In the laboratory, Cu16Sn84 (amorphous, metallic glass) shows a superconducting temperature of 6.2 K.
In the laboratory, MoC (cubic) shows a superconducting temperature of 14.3 K.
According to lab measurements, MgB2 (film, onset, disordered granular film with reduced Tc) has a superconducting temperature of 35 K.
According to lab measurements, MgB2 has a superconducting temperature of 38.5 K.
In the laboratory, Ce0.98La0.02CoIn5 shows a superconducting temperature of 1.9 K.
According to lab measurements, RhBi3 has a superconducting temperature of 3.2 K.
According to lab measurements, Pb2Sr2Pr0.5Ca0.5Cu3O8 (approximate) has a superconducting temperature of 60 K.
In the laboratory, Mo0.815Re0.185 shows a superconducting temperature of 8.27 K.